Reported measurements

According to lab measurements, Mg2SiO4 (ceramic, forsterite, technical ceramic, at 1 MHz) has a static permittivity of 6.2.
In the laboratory, BaTiO3 (ceramic, poled, along poling axis, free (constant stress), low signal, 298 K) shows a static permittivity of 1700.
According to lab measurements, LiNbO3 (film, (006)-textured sputtered film on Pt/Si, along c) has a static permittivity of 30.
In the laboratory, Pb0.82La0.18Ti0.955O3 (film, epitaxial sputtered film, nominal composition, 298 K) shows a static permittivity of 700.
According to lab measurements, Ba4Nd8.8667Bi0.4667Ti18O54 (ceramic, at microwave frequency) has a static permittivity of 82.3.
In the laboratory, Sr3TaGa3Si2O14 (Ca3Ga2Ge4O14 type, in the basal plane) shows a static permittivity of 13.1.
According to lab measurements, Al2O3 (amorphous, ac value, vitreous oxide) has a static permittivity of 9.8.
According to lab measurements, LiGaO2 (constant strain, along c) has a static permittivity of 8.3.
In the laboratory, Zn1.9Ti0.18Zr0.72Fe0.2O4 (β) shows a static permittivity of 28.
According to lab measurements, SiC (P63mc, 6H, along c, 300 K) has a static permittivity of 10.03.
According to lab measurements, MgAl2O4 (ceramic, spinel) has a static permittivity of 7.5.
According to lab measurements, Ca5Nb2Ti0.4Hf0.6O12 (ceramic, microwave frequency (about 4 GHz)) has a static permittivity of 32.
According to lab measurements, Ba3(Zr0.15Ni0.0375Zn0.9125Ta1.900)O9 (ceramic, perovskite, microwave frequency) has a static permittivity of 30.7.
In the laboratory, Sn (diamond) shows a static permittivity of 24.
In the laboratory, H2O (ice Ih, 253.15 K) shows a static permittivity of 99.4.
According to lab measurements, ZnS (hexagonal 6mm, unclamped (constant stress), in the basal plane) has a static permittivity of 8.7.
According to lab measurements, AlN (P63mc, ceramic, wurtzite, sintered powder, 300 K) has a static permittivity of 8.5.
In the laboratory, ZnO (P63mc, wurtzite, constant strain, along c) shows a static permittivity of 8.45.
According to lab measurements, GaN (P63mc, wurtzite) has a static permittivity of 9.
According to lab measurements, Al2O3 (film, 500 nm gate dielectric film) has a static permittivity of 9.
According to lab measurements, RbBr (at 2 MHz) has a static permittivity of 5.
According to lab measurements, BaTiO3 (in the basal plane) has a static permittivity of 3600.
In the laboratory, ZnSe (cubic, 773 K) shows a static permittivity of 9.9.
According to lab measurements, Al2O3 (ceramic, microwave, about 10 GHz) has a static permittivity of 9.5.
According to lab measurements, NH3 (solid, solid, below melting point, 107 K) has a static permittivity of 3.36.
According to lab measurements, CdS (hexagonal) has a static permittivity of 9.4.
In the laboratory, C (Fd-3m, diamond, at 1 MHz, 298 K) shows a static permittivity of 5.68.
According to lab measurements, SiO2 (quartz, transverse piezoelectric effect) has a static permittivity of 4.5.
In the laboratory, (Pb(Zn0.3333Nb0.6667)O3)0.92(PbTiO3)0.08 (clamped (constant strain), poled along pseudocubic [001], along c) shows a static permittivity of 984.
According to lab measurements, K0.5Na0.5Nb0.7Ta0.3O3 (film, at 1 MHz, electrophoretic thick film) has a static permittivity of 320.
In the laboratory, NH4H2AsO4 (clamped, along a) shows a static permittivity of 74.
In the laboratory, CdS (along 40° rotated Y) shows a static permittivity of 9.3.